Measured properties

Task: give the experimental result for CaCO3(H2O)6 (at 589 nm, least principal value).
Answer: refractive index 1.46

Q: What refractive index has been measured for YVO4 (Nd-doped, in the basal plane)?
A: 1.957.

Task: give the experimental result for S (orthorhombic, mean over the principal directions).
Answer: refractive index 2.08

Task: give the experimental result for CaV4O10(H2O)5 (at 589 nm, melanovanadite, middle principal value).
Answer: refractive index 1.96

Task: give the experimental result for CaMnFe(PO4)2(OH)(H2O)2 (Pbca, at 589 nm, wilhelmvierlingite, middle principal value).
Answer: refractive index 1.664

Task: give the experimental result for As2S3 (amorphous).
Answer: refractive index 2.45

Task: give the experimental result for CaAl2Si4O12(H2O)2 (at 589 nm, wairakite, least principal value).
Answer: refractive index 1.499

Task: give the experimental result for Ca2Fe(CN)6(H2O)12 (at 589 nm, least principal value).
Answer: refractive index 1.57

Q: What refractive index has been measured for NaNO3 (R-3c, at 589 nm, calcite type, along c, 290 K)?
A: 1.3361.

Task: give the experimental result for LuAlO3 (doped with 0.5% Ce).
Answer: refractive index 1.94

Q: What refractive index has been measured for NaCa2Al5Si5O20(H2O)6 (at 589 nm, thomsonite, natural, Yanai, slightly Ca-rich, least principal value)?
A: 1.51.

Q: What refractive index has been measured for PbWO4 (at 425 nm)?
A: 2.2.

Q: What refractive index has been measured for K2ZrF6 (least principal value)?
A: 1.455.

Task: give the experimental result for ZnGeP2 (I-42d, at 640 nm, in the basal plane).
Answer: refractive index 3.5052

Task: give the experimental result for K2SnCl6 (at 656.3 nm).
Answer: refractive index 1.6517

Q: What refractive index has been measured for NiSO4(H2O)7 (at 589 nm, least principal value)?
A: 1.4693.